## C0.82H0.18 (amorphous, film, at 2000 nm, a-C:H, 86% sp3)
Lab-measured results
refractive index: 1.92

## Cs2Pt(CN)6 (least principal value)
Lab-measured results
refractive index: 1.56

## LaF3 (at 435.83 nm, along c)
Lab-measured results
refractive index: 1.6095

## Na0.23Ca0.77Al1.77Si2.23O8 (at 589 nm, bytownite (plagioclase), natural mineral, minor K and Fe, least principal value)
Lab-measured results
refractive index: 1.5657